Experimental results

SnMo6S7 (cubic, reported as cubic; related compounds are rhombohedral) | experimental | unit cell a = 6.53 Å
K2PbCo(NO2)6 (J2_1 or related cubic structure) | experimental | unit cell a = 10.4 Å
YRhSn (P-62m, Fe2P type) | experimental | unit cell a = 7.54 Å, c = 3.77 Å
ScCoSi (Co2Si type) | experimental | unit cell a = 6.419 Å, b = 3.953 Å, c = 6.896 Å
Hg0.8Nb0.2Ba2CuO4.3 | experimental | unit cell a = 3.885 Å, c = 9.461 Å
NbS3 (distorted ZrSe3 type) | experimental | unit cell a = 4.963 Å, b = 6.73 Å, c = 9.144 Å
KTaWO6(H2O) (Fd-3m, pyrochlore type) | experimental | unit cell a = 10.48 Å
Tl2NaBi(NO2)6 | experimental | unit cell a = 11.03 Å
CsSH (CsCl type) | experimental | unit cell a = 4.3 Å
SmGd2S4 (I-43d, Th3P4 type) | experimental | unit cell a = 8.5 Å
FeCr2S4 (Fd-3m, spinel) | experimental | unit cell a = 10 Å
SmNi4B (P6/mmm, 298 K) | experimental | unit cell c = 6.954 Å
RbHZn2(PO4)2 (293 K) | experimental | unit cell a = 5.248 Å, b = 8.892 Å, c = 9.702 Å
PH4Br (tetragonal) | experimental | unit cell a = 6.042 Å, c = 4.378 Å
GdMnO3 (film, orthorhombic, γ-layer of strained 44 nm epitaxial film on SrTiO3(110)) | experimental | unit cell a = 5.6 Å, b = 7.64 Å, c = 5.37 Å
CaFe3O5 | experimental | unit cell a = 3.021 Å, b = 10.009 Å, c = 12.643 Å
AgAlS2 (I-42d, chalcopyrite, 300 K) | experimental | unit cell a = 5.7 Å
FeSbS (gudmundite) | experimental | unit cell a = 10 Å, b = 5.93 Å, c = 6.73 Å
NaI (Fm-3m, rock-salt (B1), 298 K) | experimental | unit cell a = 6.46 Å
Gd3Co11B4 (P6/mmm, Ce3Co11B4 type, 298 K) | experimental | unit cell c = 9.838 Å
HoB2 (P6/mmm, polycrystal, AlB2 type) | experimental | unit cell a = 3.281 Å, c = 3.813 Å
Na2Mg3Al2Si8O22(OH)2 (glaucophane II, tremolite type) | experimental | unit cell b = 17.696 Å, c = 5.277 Å
Zn2In2S5 (hexagonal, polytype VIb) | experimental | unit cell c = 92.55 Å
ZrB2 (P6/mmm, AlB2 type) | experimental | unit cell a = 3.17 Å